Reported measurements

As measured, SiO2 (quartz) is found to have a Knoop hardness of 8.1 GPa.
As measured, TiB2 (ceramic, 100 g load, combustion synthesised and dynamically compacted, no additives, 99+% dense) is found to have a Knoop hardness of 32.6 GPa.
ZrC (cubic) was studied experimentally, and its Knoop hardness equals 25.5 GPa.
As measured, TiO2 (P42/mnm, rutile, parallel to (110), 200 g load, 298 K) is found to have a Knoop hardness of 10.4 GPa.
As measured, SiC (ceramic, 300 g load, mixed 4H/6H, powder with 0.38 wt% O) is found to have a Knoop hardness of 23.2 GPa.
As measured, ZrN (cubic) is found to have a Knoop hardness of 14.7 GPa.
As measured, C (Fd-3m, (001) face, diamond, type I, 1 kg load, along [100], 298 K) is found to have a Knoop hardness of 96 GPa.
SiC (ceramic, mixed 4H and 6H, 100 g load, 1.5 wt% C added, about 0.6 wt% O in powder) was studied experimentally, and its Knoop hardness equals 28.38 GPa.